Measured properties

By experiment, one obtains for Zn (polycrystal, hot-rolled, with grain, 298 K) a linear thermal expansion coefficient of 32.4 10⁻⁶/K.
By experiment, one obtains for Y3Fe3.8Al1.2O12 (polycrystal, 623 K) a linear thermal expansion coefficient of 10.5 10⁻⁶/K.
By experiment, one obtains for Mg (polycrystal, 98.5% purity, microwave sintered and extruded, 0.32% porosity) a linear thermal expansion coefficient of 29.3 10⁻⁶/K.
By experiment, one obtains for Ni (film, electrodeposited, sulfamate bath, 293 to 473 K) a linear thermal expansion coefficient of 13.6 10⁻⁶/K.
Measurements on HfB2 (293 to 1273 K) yield a linear thermal expansion coefficient of 5.3 10⁻⁶/K.
Measurements on Sb (100 K) yield a linear thermal expansion coefficient of 9 10⁻⁶/K.
Measurements on Al2O3 (R-3c, polycrystal, corundum, white fused alumina, 99.7% pure) yield a linear thermal expansion coefficient of 8.6 10⁻⁶/K.
Measurements on K2Si2O5 (amorphous) yield a linear thermal expansion coefficient of 18.339 10⁻⁶/K.
By experiment, one obtains for CdAu (293 K) a linear thermal expansion coefficient of 18.9 10⁻⁶/K.
Measurements on Ca2Al2SiO7 (gehlenite) yield a linear thermal expansion coefficient of 9.1 10⁻⁶/K.
Measurements on DyBi (300 K) yield a linear thermal expansion coefficient of 10.2 10⁻⁶/K.
By experiment, one obtains for Ag0.906Mn0.094 (well-annealed alloy, 400 K) a linear thermal expansion coefficient of 20.5 10⁻⁶/K.